Researchers measured LaCuO2.5 (powder, orthorhombic) and found that its unit cell is a = 5.549 Å, b = 10.478 Å, c = 3.88 Å.

When Be3Al2(SiO3)6 (beryl) is measured, the unit cell is a = 9.215 Å, c = 9.192 Å.

Researchers measured Gd2SiO5 (powder, monoclinic P2_1/c) and found that its unit cell is a = 9.128 Å, b = 7.058 Å, c = 6.746 Å.

When La0.95Sr0.05GaO3 (orthorhombic) is measured, the unit cell is a = 5.525 Å, b = 5.492 Å, c = 7.775 Å.

When Si3N4 (P63/m, β) is measured, the unit cell is a = 7.604 Å, c = 2.908 Å.

When KGa3(SO4)2(OH)6 (R-3m, powder, jarosite type, along a) is measured, the unit cell is a = 7.142 Å.

When Nb0.3V0.7 is measured, the unit cell is a = 3.12 Å.

Researchers measured Tl3Co(NO2)6 and found that its unit cell is a = 10.72 Å.

Researchers measured Cd(NH3)6(SO3F)2 (Fm-3m, K2PtCl6 type) and found that its unit cell is a = 11.62 Å.

When NH4CdCl3 (NH4CdCl3 type) is measured, the unit cell is a = 14.9 Å, b = 9 Å, c = 3.96 Å.

Researchers measured NaFeAs (P4/nmm, tetragonal, above structural transition at 52 K) and found that its unit cell is a = 3.945 Å, c = 6.997 Å.

Researchers measured PtF6 (cubic, high-temperature form) and found that its unit cell is a = 6.21 Å.

Researchers measured Mo2B (I4/mcm, C16) and found that its unit cell is a = 5.55 Å, c = 4.75 Å.

When Nd0.09Y0.91Al3(BO3)4 is measured, the unit cell is a = 9.295 Å, c = 7.243 Å.

Researchers measured Pb5Sb4S11 (α, boulangerite, monoclinic) and found that its unit cell is a = 21.5 Å.

When TlPO3 (RbPO3 type) is measured, the unit cell is a = 12.27 Å, b = 4.263 Å, c = 6.328 Å.

When HgAl2Te4 (defect chalcopyrite, structure assignment uncertain, 298 K) is measured, the unit cell is a = 6.004 Å, c = 12.11 Å.

When Ag5Zn8 (γ-brass) is measured, the unit cell is a = 9.341 Å.

When FeSe (P4/nmm, PH4I type (B10), 43.8 at% Se) is measured, the unit cell is a = 3.77 Å, c = 5.52 Å.

Researchers measured CdS (P63mc, wurtzite, 298 K) and found that its unit cell is a = 4.135 Å, c = 6.749 Å.

Researchers measured CeCu2Si2 (I4/mmm, polycrystal, ThCr2Si2 type, sample with 2000 ppm Fe) and found that its unit cell is a = 4.102 Å, c = 9.921 Å.

When CuZnTiO4 (Fd-3m, spinel) is measured, the unit cell is a = 8.46 Å.

When CuSiF6(H2O)6 (R-3, trigonal) is measured, the unit cell is a = 9.15 Å, c = 9.87 Å.

Researchers measured EuCr2Se4 (P6, hexagonal) and found that its unit cell is a = 22.38 Å, c = 3.627 Å.